Laboratory data

Experiments find that As2Se3 (amorphous, isothermal derivative of adiabatic modulus, 298 K) has a pressure derivative of the bulk modulus of 8.1.

Experiments find that Ta (Im-3m, bcc, isothermal, Birch-Murnaghan fit) has a pressure derivative of the bulk modulus of 3.98.

Experiments find that Mg2Si2O6 (Pbca, orthoenstatite, from data below 4 GPa) has a pressure derivative of the bulk modulus of 15.

Experiments find that La (Fm-3m, fcc) has a pressure derivative of the bulk modulus of 2.8.

Experiment gives Fe (Im-3m, α (bcc)) a pressure derivative of the bulk modulus of 3.7.

Experiment gives I a pressure derivative of the bulk modulus of 5.2.

Experiment gives ThTe a pressure derivative of the bulk modulus of 3.8.

Experiments find that CaF2 (Fm-3m, fluorite, isothermal, 298 K) has a pressure derivative of the bulk modulus of 4.67.

Experiments find that Al2O3 (R-3c, corundum) has a pressure derivative of the bulk modulus of 4.275.

Experiments find that CaF2 (fluorite, isothermal, 194.15 K) has a pressure derivative of the bulk modulus of 4.693.

Experiment gives Ba8Ge43 a pressure derivative of the bulk modulus of 3.4.

Experiment gives PbF2 (adiabatic, from elastic constants, 296 K) a pressure derivative of the bulk modulus of 7.13.

Experiment gives Mg2SiO4 (polycrystal, wadsleyite (β), adiabatic, anhydrous, finite strain fit, 300 K) a pressure derivative of the bulk modulus of 4.81.

Experiments find that Si has a pressure derivative of the bulk modulus of 4.7.

Experiments find that NiF2 (P42/mnm, rutile, adiabatic modulus, Hill average from single-crystal elastic constants, 300 K) has a pressure derivative of the bulk modulus of 5.01.

Experiments find that Si (Fd-3m, diamond) has a pressure derivative of the bulk modulus of 4.4.

Experiment gives CsAlSiO4 (Pna21, powder, ABW framework type zeolite, orthorhombic, third-order Birch-Murnaghan fit, 298 K) a pressure derivative of the bulk modulus of 3.9.

Experiment gives Ca3Al2Si3O12 (grossular garnet, isothermal) a pressure derivative of the bulk modulus of 4.5.

Experiment gives Fe3O4 a pressure derivative of the bulk modulus of 5.

Experiment gives H2O (Pn-3m, ice VII, Birch-Murnaghan fit, extrapolated to zero pressure, 300 K) a pressure derivative of the bulk modulus of 4.2.

Experiment gives NaBr a pressure derivative of the bulk modulus of 5.2.

Experiments find that NaBr (Fm-3m, rock salt, isothermal modulus, 295 K) has a pressure derivative of the bulk modulus of 5.3.

Experiments find that KF has a pressure derivative of the bulk modulus of 5.2.

Experiment gives Fe (P63/mmc, hcp, equation-of-state fit extrapolated to zero pressure) a pressure derivative of the bulk modulus of 5.33.